{"formula": "Gd2O3 (square of refractive index)", "source": "measured", "electronic permittivity": 4.4}
{"formula": "GaN (P63mc, film, wurtzite, isotropic average of parallel and perpendicular to c, 300 K)", "source": "measured", "electronic permittivity": 5.2}
{"formula": "SrO", "source": "measured", "electronic permittivity": 3.5}
{"formula": "Ge25Sb15Se60 (film, extrapolated to infinite wavelength, single-oscillator relation)", "source": "measured", "electronic permittivity": 8.7}
{"formula": "TiO2 (P42/mnm, rutile, direction not clearly stated)", "source": "measured", "electronic permittivity": 7}
{"formula": "GaP (F-43m, zincblende, derived from refractive index data, 300 K)", "source": "measured", "electronic permittivity": 9.1}
{"formula": "KCl (Fm-3m, rocksalt, long-wavelength electronic)", "source": "measured", "electronic permittivity": 2.2}
{"formula": "CuAlSe2 (at 3000-4000 cm-1, along c)", "source": "measured", "electronic permittivity": 6.7}
{"formula": "SiC (6H, from analysis of published optical data, along c, 298 K)", "source": "measured", "electronic permittivity": 6.7}
{"formula": "PbS (cubic)", "source": "measured", "electronic permittivity": 17}
{"formula": "ZnSe", "source": "measured", "electronic permittivity": 5.8}
{"formula": "LiBr", "source": "measured", "electronic permittivity": 3}
{"formula": "AlSb", "source": "measured", "electronic permittivity": 9.9}
{"formula": "RbCl (squared refractive index extrapolated from visible to infinite wavelength)", "source": "measured", "electronic permittivity": 2.2}
{"formula": "AgCl", "source": "measured", "electronic permittivity": 3.9}
{"formula": "CsCl (square of refractive index)", "source": "measured", "electronic permittivity": 2.6}
{"formula": "NaF (square of refractive index)", "source": "measured", "electronic permittivity": 1.7}
{"formula": "ZnO (optical dielectric constant)", "source": "measured", "electronic permittivity": 4}
{"formula": "Rb6C60 (film, zero-energy limit from electron energy loss)", "source": "measured", "electronic permittivity": 7.1}
{"formula": "PbTe", "source": "measured", "electronic permittivity": 32}
{"formula": "AlN (film, pulsed laser deposited in vacuum)", "source": "measured", "electronic permittivity": 4.3}
{"formula": "AgInSe2 (298 K)", "source": "measured", "electronic permittivity": 7.2}
{"formula": "RbI (Fm-3m, NaCl type)", "source": "measured", "electronic permittivity": 2.6}
{"formula": "CaSO4 (anhydrite, at optical frequencies, along b)", "source": "measured", "electronic permittivity": 2.5}